Laboratory data

[experimental] CoSe2 (Pa-3, polycrystal, pyrite, Curie-Weiss fit above 300 K, for Co): effective paramagnetic moment = 1.72 μB
[experimental] Bi1.6Fe0.095Ti2O7 (pyrochlore, oxygen-deficient, O7-delta; from susceptibility at T, for Fe, 400 K): effective paramagnetic moment = 5.84 μB
[experimental] Cu0.912Mn0.088 (annealed, fit between T0 and 2T0, enhanced by superparamagnetic clustering, for Mn): effective paramagnetic moment = 10 μB
[experimental] PrAlO3 (powder, Curie-Weiss fit below 325 K, for Pr): effective paramagnetic moment = 3.58 μB